compound, source, thermal conductivity [W/(m K)]
"Al2O3 (ceramic, hcp, 99.9% pure, density 3.79 g/cm3, 973 K)", measured, 8
"MgSiN2 (ceramic, 900 K)", measured, 11